Measurements on Ta (Im-3m, bcc) yield a resistivity of 12.3 μΩ cm.

By experiment, one obtains for Pr (residual resistivity subtracted, 295 K) a resistivity of 67 μΩ cm.

By experiment, one obtains for Np (β, 705 K) a resistivity of 108.9 μΩ cm.

Measurements on TiN yield a resistivity of 23 μΩ cm.

Measurements on Fe0.362Co0.638 (65 wt% Co) yield a resistivity of 8 μΩ cm.

By experiment, one obtains for Ir (293 K) a resistivity of 5.1 μΩ cm.

Measurements on Cd (distorted hexagonal, 295 K) yield a resistivity of 7.2 μΩ cm.

Measurements on ZrN (Fm-3m, rocksalt, 298 K) yield a resistivity of 24 μΩ cm.

By experiment, one obtains for Lu (hexagonal, 293 K) a resistivity of 54 μΩ cm.

By experiment, one obtains for Cu (international annealed copper standard, 293 K) a resistivity of 1.72 μΩ cm.

Measurements on Sb (rhombohedral, 293 K) yield a resistivity of 40 μΩ cm.

By experiment, one obtains for Au (electrical conductivity) a resistivity of 2.29 μΩ cm.

Measurements on Al0.985Cu0.015 (polycrystal, solid solution, quenched from 500 C solution treatment, 293 K) yield a resistivity of 3.74 μΩ cm.

Measurements on Ni (spectrographically standardized pure nickel, 540.2 K) yield a resistivity of 21.1 μΩ cm.

Measurements on Re (polycrystal, hcp, 2000 K) yield a resistivity of 100 μΩ cm.

Measurements on C8.3ICl1.08 (conductivity, stage 1, in the basal plane, 300 K) yield a resistivity of 11 μΩ cm.